{"formula": "W (desorption energy, for Ar)", "source": "measured", "heat of adsorption [kcal/mol]": 1.9}
{"formula": "W ((110) face, low coverage, molecular adsorption, for CO)", "source": "measured", "heat of adsorption [kcal/mol]": 21}
{"formula": "Ni ((111) face, low coverage, per adsorbed atom, for H)", "source": "measured", "heat of adsorption [kcal/mol]": 63}
{"formula": "TiO2 (I41/amd, anatase, isosteric, at zero coverage, for N2, 78 K)", "source": "measured", "heat of adsorption [kcal/mol]": 4.4}